Experimental results

formula, source, bulk modulus [GPa]
"Ca3Al2Si3O12 (grossular, garnet, adiabatic, 99 mol% grossular, 298 K)", experimental, 168.4